Values from experiment

## KBr (Fm-3m, NaCl type, 298 K)
Measured results
unit cell: a = 6.6 Å

## CoO (Fm-3m, NaCl type, 295 K)
Measured results
unit cell: a = 4.267 Å

## Pb(OH)I (PbCl2 type (C23))
Measured results
unit cell: a = 7.806 Å, b = 4.204 Å, c = 10.459 Å

## RbFeF3 (Pm-3m, cubic perovskite)
Measured results
unit cell: a = 4.172 Å

## ZrB2 (hexagonal)
Measured results
unit cell: a = 3.168 Å, c = 3.523 Å

## YCo3B2 (P6/mmm, 298 K)
Measured results
unit cell: c = 3.03 Å

## Nd0.32Lu0.68NiO3 (powder, monoclinic perovskite, 295 K)
Measured results
unit cell: a = 5.161 Å, b = 5.493 Å, c = 7.401 Å

## CuAs2O4 (trippkeite)
Measured results
unit cell: a = 8.59 Å, c = 5.57 Å